Reported measurements

According to lab measurements, ErRh4B4 (upper transition, re-entrant superconductor) has a superconducting temperature of 8.7 K. According to lab measurements, Bi2Sr2CaCu2O8 (maximum Tc, with excess oxygen x) has a superconducting temperature of 94 K. According to lab measurements, HgBa2CaCu2O6 (Hg-1212, optimally doped, nominal oxygen content) has a superconducting temperature of 127 K. In the laboratory, OsTa (I-43m, A12) shows a superconducting temperature of 1.95 K. According to lab measurements, V3Ga (A15) has a superconducting temperature of 14.5 K. According to lab measurements, Ti0.5Zr0.5 (quenched) has a superconducting temperature of 2 K. In the laboratory, Ag0.175Sn0.175Pb0.175Bi0.175In0.3Te (Fm-3m, NaCl-type, zero-resistivity temperature) shows a superconducting temperature of 2.8 K. According to lab measurements, (TaNb)9(HfZrTi)4 (bcc, arc melted, nominal composition) has a superconducting temperature of 7.56 K. In the laboratory, MgB2 (polycrystal, transition midpoint, approximate) shows a superconducting temperature of 39 K. According to lab measurements, B4NdRh4 (B4CeCo4 type (tP18)) has a superconducting temperature of 5.3 K. In the laboratory, Nb0.95Y0.05B2.5 (non-stoichiometric, Y-substituted) shows a superconducting temperature of 9 K. According to lab measurements, YBa2Cu3O7 (polycrystal, approximate, midpoint) has a superconducting temperature of 91 K. In the laboratory, TaS2 (powder, 2H) shows a superconducting temperature of 0.75 K. According to lab measurements, Nb3Pt (Pm-3n, A-15) has a superconducting temperature of 10.6 K. According to lab measurements, Bi2Sr2Ca2Cu3O10 (2223, zero resistance, oxygen content nominal) has a superconducting temperature of 110 K. According to lab measurements, (Gd0.667Ce0.333)4(La0.334Ba0.333Sr0.333)4Cu6O18.8 (ceramic, magnetic onset, annealed in high-pressure oxygen) has a superconducting temperature of 38 K. In the laboratory, TlBa2Ca2Cu3O9 (P4/mmm, polycrystal, Tl-1223, tetragonal, diamagnetic onset, solid-state-reaction precursor made at 945 C, oxygen content not determined) shows a superconducting temperature of 120 K. According to lab measurements, HgBa2CaCu2O6 (film, Hg-1212, unspecified oxygen excess, c-axis oriented film on SrTiO3) has a superconducting temperature of 120 K. In the laboratory, Ir0.8Ru0.2 (mean over fixed-point devices) shows a superconducting temperature of 0.0992 K. According to lab measurements, CoU (distorted B2) has a superconducting temperature of 1.7 K. According to lab measurements, Ag7FO8 (cubic) has a superconducting temperature of 0.3 K. In the laboratory, Re (bulk, at one atmosphere) shows a superconducting temperature of 1.7 K. In the laboratory, AlOs (Pm-3m, B2) shows a superconducting temperature of 0.39 K. In the laboratory, MgB2 (polycrystal, hexagonal, onset, in 1 mT, minor MgO impurity) shows a superconducting temperature of 38.3 K. In the laboratory, Pd0.05Ru0.05Zr0.9 shows a superconducting temperature of 9 K. According to lab measurements, Hg (solid) has a superconducting temperature of 4.153 K. In the laboratory, Mo2C (α, orthorhombic, onset; nominal composition Mo0.65C0.35) shows a superconducting temperature of 4.05 K. According to lab measurements, Mo0.2Ru0.8 has a superconducting temperature of 1.66 K. According to lab measurements, Mo (film, highest value, enhanced by optimised thin-film deposition) has a superconducting temperature of 6.7 K. In the laboratory, Li0.15Sr2CuO2Br2 (electrochemically Li-intercalated) shows a superconducting temperature of 8 K. In the laboratory, Mo3Pt (Pm-3n, A15) shows a superconducting temperature of 4.6 K. According to lab measurements, FeSe (monolayer, onset, single layer on SrTiO3, FeTe/Si capped) has a superconducting temperature of 40.2 K.